## LuMnO3 (P63cm, hexagonal, LuMnO3 type, cooled from 1100 °C, 298 K)
Experimental results
unit cell: a = 6.04 Å, c = 11.37 Å

## Cs2NaAmCl6 (Fm-3m)
Experimental results
unit cell: a = 10.86 Å

## LiAl(MoO4)2
Experimental results
unit cell: a = 7.1 Å, b = 7.25 Å, c = 6.67 Å

## Nd1.7Bi0.1Sr0.9Ca0.3Cu2O6 (I4/mmm, La2SrCu2O6 type)
Experimental results
unit cell: a = 3.83 Å, c = 19.54 Å

## Fe11Zn40 (F-43m, Γ1, fcc)
Experimental results
unit cell: a = 17.96 Å

## Ca(Fe0.5Sb0.5)O3 (perovskite, orthorhombic)
Experimental results
unit cell: a = 5.54 Å, b = 5.47 Å, c = 7.74 Å

## Cd3B7O12.65S0.85 (cubic boracite)
Experimental results
unit cell: a = 12.48 Å

## P4Se3
Experimental results
unit cell: a = 9.74 Å, b = 11.8 Å, c = 26.27 Å

## Cu2Se (orthorhombic, phase coexisting with AgCuSe in Ag0.4Cu1.6Se crystal, 373 K)
Experimental results
unit cell: a = 4.14 Å, b = 7.03 Å, c = 20.43 Å

## Cu2CdGeSe4 (I-42m, stannite, 300 K)
Experimental results
unit cell: a = 5.75 Å, c = 11.06 Å

## PbTm3Nb6Cl15O6 (powder, cubic)
Experimental results
unit cell: a = 13.86 Å

## VN0.50
Experimental results
unit cell: a = 2.84 Å, c = 4.56 Å

## AcPO4(H2O)0.5 (hexagonal)
Experimental results
unit cell: a = 7.21 Å, c = 6.64 Å

## RbMnCrF6 (cubic)
Experimental results
unit cell: a = 10.26 Å

## YTaO4 (M' (monoclinic))
Experimental results
unit cell: a = 5.3 Å, b = 5.45 Å, c = 5.11 Å

## BaTi0.88Pt0.12O3 (P63/mmc, hexagonal)
Experimental results
unit cell: a = 5.72 Å, c = 14.02 Å